{"formula": "Y0.8Ca0.2Ba2Cu3O6.94 (polycrystal)", "source": "experimental", "superconducting temperature [K]": 60}
{"formula": "Nb0.025Ti0.975 (arc-melted, not annealed)", "source": "experimental", "superconducting temperature [K]": 2}
{"formula": "La1.83Sr0.17CuO4 (zero field)", "source": "experimental", "superconducting temperature [K]": 36.3}
{"formula": "YBa2Cu3O6.37 (midpoint, Cu-O chains ordered by room-temperature anneal, p = 0.063 per CuO2)", "source": "experimental", "superconducting temperature [K]": 20.2}
{"formula": "B2OsY (B2LuRu type (oP16))", "source": "experimental", "superconducting temperature [K]": 2.22}
{"formula": "Bi2Sr2CaCu2O8 (maximum Tc, optimal doping)", "source": "experimental", "superconducting temperature [K]": 94}
{"formula": "Tl2Ba2CaCu2O8 (film, Tl-2212, on LaAlO3, thalliated at 855 C)", "source": "experimental", "superconducting temperature [K]": 105}
{"formula": "Ir5Th (hP6 CaCu5 type)", "source": "experimental", "superconducting temperature [K]": 3.93}
{"formula": "Zr (approximate)", "source": "experimental", "superconducting temperature [K]": 0.65}
{"formula": "Ti0.5Zr0.5 (approximate maximum near 50 at.% Zr, annealed in beta regime, probably martensitic hcp)", "source": "experimental", "superconducting temperature [K]": 1.6}
{"formula": "Na0.33K0.02(H2O)1.33CoO2 (fully hydrated, onset, water content about 1.33)", "source": "experimental", "superconducting temperature [K]": 4.6}
{"formula": "BaBi3 (tetragonal)", "source": "experimental", "superconducting temperature [K]": 5.69}
{"formula": "Nb79.2Sn5.2Al5.2Ge10.4 (Pm-3n, Cr3Si type)", "source": "experimental", "superconducting temperature [K]": 10.9}
{"formula": "HfV2 (Laves)", "source": "experimental", "superconducting temperature [K]": 9.4}
{"formula": "Pb0.75Bi0.25", "source": "experimental", "superconducting temperature [K]": 8.7}
{"formula": "YBa2Cu3O7 (film, in situ film on MgO, grown at 720 C)", "source": "experimental", "superconducting temperature [K]": 87}
{"formula": "V0.25Ti0.75 (polycrystal, as-cast, arc-melted)", "source": "experimental", "superconducting temperature [K]": 6.2}
{"formula": "Tl (zero-disorder value)", "source": "experimental", "superconducting temperature [K]": 2.38}
{"formula": "LaIrSi3", "source": "experimental", "superconducting temperature [K]": 0.9}
{"formula": "GdBa2Cu3O7 (zero resistance)", "source": "experimental", "superconducting temperature [K]": 92.2}
{"formula": "Fe3Lu2Si5 (Sc2Fe3Si5 type)", "source": "experimental", "superconducting temperature [K]": 6.1}
{"formula": "Th7Fe3 (approximate value)", "source": "experimental", "superconducting temperature [K]": 2}
{"formula": "Mo2N (fcc)", "source": "experimental", "superconducting temperature [K]": 5}
{"formula": "YBa2Cu3O6.57 (powder)", "source": "experimental", "superconducting temperature [K]": 55}
{"formula": "Mo0.61Ru0.39 (P42/mnm, D8_b (sigma, FeCr type))", "source": "experimental", "superconducting temperature [K]": 7.18}
{"formula": "Sn (white tin)", "source": "experimental", "superconducting temperature [K]": 3.72}
{"formula": "Nb (film, 200 nm thick film on sapphire)", "source": "experimental", "superconducting temperature [K]": 9.67}
{"formula": "YBa2Cu3O6.94", "source": "experimental", "superconducting temperature [K]": 91.2}
{"formula": "Bi1.4Pb0.6Sr2CaCu2O7.931 (ceramic, monoclinic, onset, sintered in N2)", "source": "experimental", "superconducting temperature [K]": 83}
{"formula": "CaAlSi (approximate)", "source": "experimental", "superconducting temperature [K]": 8}
{"formula": "EuBa1.85K0.15Cu3O6.66 (tetragonal 1-2-3, zero resistance)", "source": "experimental", "superconducting temperature [K]": 79}
{"formula": "TaC0.958", "source": "experimental", "superconducting temperature [K]": 7.5}